What is the band gap of Pd1.5Te2? It has none, as it is a metal.

UPdSn is metallic, so its band gap is 0 eV.